Experimental results

KI (Fm-3m, rocksalt) | experimental | band gap 6.0 eV
BN (h-BN) | experimental | band gap 6.0 eV
Si (indirect, 300 K) | experimental | band gap 1.12 eV
Cu2S (indirect) | experimental | band gap 1.2 eV
ZnSe (F-43m, zincblende, direct, 4 K) | experimental | band gap 2.82 eV
CdGeAs2 (I-42d, chalcopyrite, direct, 300 K) | experimental | band gap 0.53 eV
CdS (P63mc, wurtzite, direct) | experimental | band gap 2.4 eV
Li2HgGeSe4 (orthorhombic) | experimental | band gap 2.27 eV